When In (film, evaporated film) is measured, the Young's modulus is 11 GPa. Researchers measured Ti50Zr10Cu40 (amorphous) and found that its Young's modulus is 59.7 GPa. Researchers measured Al2O3 (R-3c, α (corundum), approximate) and found that its Young's modulus is 400 GPa. Researchers measured MgF2 and found that its Young's modulus is 140 GPa. When Zn is measured, the Young's modulus is 94.458 GPa. When H2O (P63/mmc, polycrystal, ice Ih, adiabatic, 260 K) is measured, the Young's modulus is 9.5 GPa. When Ti (modulus in tension) is measured, the Young's modulus is 115.8 GPa. When Al2O3 (ceramic) is measured, the Young's modulus is 375.6 GPa.